Reported measurements

[experimental] PbO2: formation enthalpy = -276 kJ/mol
[experimental] Mg2Ge: formation enthalpy = -114 kJ/mol